compound, source, refractive index
I2 (at 325.5 nm), measured, 1.7
CdS (Ag-activated), measured, 2.5
ZnTe (at 800 nm), measured, 2.85
"CsBr (at 643.8 nm, 300 K)", measured, 1.692
"Li3KSn2Si12O30 (at 589 nm, brannockite, single value)", measured, 1.567
"K2La(NO3)5(H2O)2 (at 365 nm, middle principal value)", measured, 1.582
"AgNO3 (at 589 nm, middle principal value, 298 K)", measured, 1.744
"AgGaS2 (at 490 nm, along c, 293 K)", measured, 2.7287
"TiO2 (Pbca, at 491.6 nm, brookite, least principal value)", measured, 2.6717
"Be3Al2Si6O18 (P6/mcc, at 589 nm, beryl, natural emerald (Brumado, Brazil), Cr-bearing, along c)", measured, 1.573
"K2Mg2V10O28(H2O)16 (P-1, at 589 nm, hummerite, middle principal value)", measured, 1.81
"GeO2 (hexagonal, along c)", measured, 1.735
"NaYSiO4 (at 589 nm, hexagonal, in the basal plane)", measured, 1.832
"Na2SiO3(H2O)5 (at 589 nm, least principal value)", measured, 1.447
"KNbO3 (at 1064 nm, orthorhombic, least principal value)", measured, 2.1196
"MnCl2(H2O)2 (C2/m, at 589 nm, least principal value)", measured, 1.583
"CaTiOSiO4 (at 589 nm, titanite, middle principal value)", measured, 1.97
"CaAl2Si6O16(H2O)4 (at 589 nm, yugawaralite, other Yugawara sample, optically negative, middle principal value)", measured, 1.499
"AlO(OH) (at 589 nm, diaspore, single listed value)", measured, 1.72
La2O3 (at 589 nm), measured, 2.03
"CdSiO3 (at 589 nm, orthorhombic, single value listed)", measured, 1.739
"S (at 589 nm, α, orthorhombic, greatest principal value)", measured, 2.2452
"Ca5Pb9MnSi9O33 (at 589 nm, ganomalite, along c)", measured, 1.945
"Pb2(CO3)Cl2 (at 589 nm, phosgenite, greatest principal value)", measured, 2.145